Experimental results

formula & method & work function [eV] \\
\hline
TaSi2 (1400 K) & experiment & 3.9 \\
Fe (film, polycrystalline) & experiment & 4.5 \\
Mo (film, polycrystalline) & experiment & 4.6 \\
WO3 (film, polycrystalline) & experiment & 6.8 \\
W (Im-3m, (111) face, bcc) & experiment & 4.39 \\
Os (Richardson value) & experiment & 5.93 \\
Cr (approximate, electrode metal) & experiment & 4.5 \\
ZnO (powder, before Cs deposition) & experiment & 4.4 \\
Rh (Fm-3m, polycrystal, fcc) & experiment & 4.75 \\
Ge (cubic, 300 K) & experiment & 4.8 \\
Re (average over emitter tip planes, adopted literature value) & experiment & 4.92 \\
W ((111) face, bcc, mean of 11 values) & experiment & 4.49 \\